Values from experiment

Q: What unit cell has been measured for CaCO3 (R-3c, powder, calcite, 298 K)?
A: a = 4.988 Å, c = 17.052 Å.

Q: What unit cell has been measured for BaCu3(VO4)2(OH)2 (vesignieite)?
A: a = 10.27 Å, b = 5.911 Å, c = 7.711 Å.

Q: What unit cell has been measured for GdAsSe (CeAsS type, average cell, satellite reflections ignored)?
A: a = 3.973 Å, b = 3.925 Å, c = 17.432 Å.

Task: give the experimental result for Mg2Ni (P6222).
Answer: unit cell c = 13.3 Å

Task: give the experimental result for LaSrGaO4 (tetragonal).
Answer: unit cell a = 3.843 Å

Q: What unit cell has been measured for K2O (Fm-3m, fluorite or antifluorite)?
A: a = 6.453 Å.

Task: give the experimental result for Cr3S4 (brezinaite, synthetic, I2/m setting).
Answer: unit cell a = 5.96 Å, b = 3.425 Å, c = 11.27 Å

Q: What unit cell has been measured for SnS (Fm-3m, NaCl type, 298 K)?
A: a = 5.8 Å.

Task: give the experimental result for Sr (Im-3m, γ, bcc, 901 K).
Answer: unit cell a = 4.87 Å

Task: give the experimental result for ErP (Fm-3m, NaCl type).
Answer: unit cell a = 5.606 Å

Q: What unit cell has been measured for (PbS)1.13TaS2 (orthorhombic misfit layer, PbS sublattice)?
A: c = 23.962 Å.

Q: What unit cell has been measured for Sr6Mg23 (Fm-3m, Th6Mn23 type)?
A: a = 14.91 Å.

Task: give the experimental result for S (beta, monoclinic, 376 K).
Answer: unit cell a = 10.92 Å, b = 10.98 Å, c = 11.04 Å

Task: give the experimental result for LaRu2Ge2 (I4/mmm, CeAl2Ga2 type).
Answer: unit cell a = 4.288 Å, c = 10.133 Å

Task: give the experimental result for NH4B4O6F.
Answer: unit cell a = 7.602 Å, b = 11.197 Å, c = 6.595 Å

Task: give the experimental result for VCl2(H2O)4.
Answer: unit cell a = 5.97 Å, b = 7.17 Å, c = 8.49 Å